MgTi1.6Zr0.4O5 (pseudobrookite, Cmcm setting, along b, 293 to 1293 K) | experimental | linear thermal expansion coefficient 10.6 10⁻⁶/K
Sm2Zr2O7 (mean value) | experimental | linear thermal expansion coefficient 10.8 10⁻⁶/K
MgO (in air, 293 to 2273 K) | experimental | linear thermal expansion coefficient 17.49 10⁻⁶/K
BaTiO3 (300 K) | experimental | linear thermal expansion coefficient 8.1 10⁻⁶/K
Si (373 K) | experimental | linear thermal expansion coefficient 3.05 10⁻⁶/K
Zr (P63/mmc, α (hcp), along c) | experimental | linear thermal expansion coefficient 6.4 10⁻⁶/K
Y2Mo3O12 (8 mol% Ce3+ doped, after release of crystal water) | experimental | linear thermal expansion coefficient 2.27 10⁻⁶/K
Ba (298 K) | experimental | linear thermal expansion coefficient 19.5 10⁻⁶/K
Al0.9957Mo0.0043 (rapidly quenched foil, 1.5 wt% Mo, 573 K) | experimental | linear thermal expansion coefficient 21.29 10⁻⁶/K
CuI (300 K) | experimental | linear thermal expansion coefficient 15.3 10⁻⁶/K
Nb4AlC3 (ceramic, spark plasma sintered, minor Al3Nb impurity, 145 to 555 K) | experimental | linear thermal expansion coefficient 6.7 10⁻⁶/K
ZnS (standard grade, 300 K) | experimental | linear thermal expansion coefficient 7 10⁻⁶/K
SiO2 (amorphous, 500 K) | experimental | linear thermal expansion coefficient 0.63 10⁻⁶/K
LaTi2Al9O19 (473 K) | experimental | linear thermal expansion coefficient 8 10⁻⁶/K
Ba8Ga16Ge30 (clathrate type I, 300 to 1000 K) | experimental | linear thermal expansion coefficient 14.2 10⁻⁶/K
H2O (ice I, in the basal plane, 153 to 173 K) | experimental | linear thermal expansion coefficient 22 10⁻⁶/K
SiO2 (quartz, along c, 273 to 373 K) | experimental | linear thermal expansion coefficient 7.92 10⁻⁶/K
BeF2 (amorphous, 298 K) | experimental | linear thermal expansion coefficient 7.5 10⁻⁶/K
LuBO3 (pseudovaterite, along c) | experimental | linear thermal expansion coefficient 2 10⁻⁶/K
Ge (Fd-3m, diamond, 150 K) | experimental | linear thermal expansion coefficient 4 10⁻⁶/K
Mg(OH)2 (P-3m1, brucite, along c) | experimental | linear thermal expansion coefficient 44.7 10⁻⁶/K
Cu (polycrystal, oxygen-free copper, 298 K) | experimental | linear thermal expansion coefficient 16.5 10⁻⁶/K
SiC (mirror blank material) | experimental | linear thermal expansion coefficient 3.4 10⁻⁶/K
SiC (along a) | experimental | linear thermal expansion coefficient 4.2 10⁻⁶/K